## K2S2O6
Experimental results
piezoelectric coefficient d14: 2 pC/N

## HIO3 (sign undetermined)
Experimental results
piezoelectric coefficient d14: 18.9 pC/N

## NaBrO3
Experimental results
piezoelectric coefficient d14: -2.6 pC/N

## SiO2 (quartz, X-cut)
Experimental results
piezoelectric coefficient d14: 0.727 pC/N

## GaAs
Experimental results
piezoelectric coefficient d14: -2.69 pC/N

## SiO2 (α-quartz, 298 K)
Experimental results
piezoelectric coefficient d14: -0.737 pC/N

## GaPO4 (alpha-quartz type, IEEE 176-1987 signs, right-handed crystal, 293 K)
Experimental results
piezoelectric coefficient d14: 1.9 pC/N

## CdTe (77 K)
Experimental results
piezoelectric coefficient d14: 1.68 pC/N

## Bi12GeO20 (I23)
Experimental results
piezoelectric coefficient d14: 37.6 pC/N

## SiO2 (quartz, left-handed quartz)
Experimental results
piezoelectric coefficient d14: -0.727 pC/N

## RbH2AsO4 (tetragonal, 298 K)
Experimental results
piezoelectric coefficient d14: 9.9 pC/N

## BeSO4(H2O)4
Experimental results
piezoelectric coefficient d14: 7 pC/N